composition & method & refractive index \\
\hline
Na3AlF6 (film, at 550 nm, cryolite) & experiment & 1.35 \\